Measured properties

Experiments find that Si (p+ doped, about 1e20 per cm3) has a density of 2.3 g/cm³.
Experiments find that Gd3Al2Ga3O12 (Ce-doped scintillator) has a density of 6.63 g/cm³.
Experiment gives NH4ClO4 (solid, 288 to 298 K) a density of 1.95 g/cm³.
Experiments find that Ir(NH3)5Cl3 has a density of 2.68 g/cm³.